Reported measurements

compound & method & bond length [Å] \\
\hline
Ca0.86Na0.14FFeAs (P4/nmm, ZrCuSiAs type, for Fe-As) & experiment & 2.4 \\
PbMo6S8 (R-3, rhombohedral, shortest distance from M atom in site 1, for Pb-S) & experiment & 2.796 \\
Y0.4Pr0.6Ba2Cu3O7 (orthorhombic, Y-O(2) bond, shared Y/Pr site, for Y-O) & experiment & 2.4429 \\
TiO2 (P42/mnm, rutile type, mean over MO6 octahedron, for Ti-O) & experiment & 1.959 \\
HgTe (zincblende, for Hg-Te, 298 K) & experiment & 2.798 \\
Bi12GeO20 (mean over nearest 5 O, for Bi-O) & experiment & 2.36 \\
Nb21S8 (Nb21S8 type, tI58, for Nb-Nb) & experiment & 2.82 \\
AgI (4-coordinated form, for Ag-I) & experiment & 2.8 \\
Cs2Pt (P63/mmc, Ni2In type, three nearest Cs, for Cs-Pt) & experiment & 3.28 \\
RhBe6.6 (P-6m2, hexagonal, related to CaZn5 type, for Rh-Be) & experiment & 2.274 \\
Sm (R-3m, for Sm-Sm) & experiment & 3.587 \\
Ca9Si16O40(OH)2(H2O)14 (Z-phase, average over Ca coordination polyhedra, for Ca-O) & experiment & 2.434 \\
MnSiN2 (Pna21, wurtzite-related, mean of 4 bonds, for Mn-N) & experiment & 2.12 \\
CuYO2 (R-3m, delafossite, for Y-O) & experiment & 2.285 \\
GdFe2 (for Gd-Fe) & experiment & 3.06 \\
Sn (I41/amd, β, four nearest, two more at 318 pm, for Sn-Sn) & experiment & 3.02 \\
LiCuO2 (equatorial, diamagnetic phase, for Cu-O) & experiment & 1.836 \\
Ce (for Ce-Ce, 298 K) & experiment & 3.65 \\
BaTiO3 (tetragonal perovskite, middle four of twelve, for Ba-O, 298 K) & experiment & 2.83 \\
Cs2Pt(CN)4(H2O) (Pt-Pt spacing along chain, for Pt-Pt) & experiment & 3.545 \\
Rb2CrCl4 (shortest of three distinct Cr-Cl pairs, for Cr-Cl) & experiment & 2.35 \\
Ba2YCu3O6 (P4/mmm, powder, tetragonal, Cu(1)-O(1), shortest Cu-O bond, for Cu-O) & experiment & 1.795 \\
Mg(CN)2 (tetrahedral metal coordination) & experiment & 2.108 \\
Li2WO4 (mean over LiO4 tetrahedron, first Li site, for Li-O) & experiment & 1.89 \\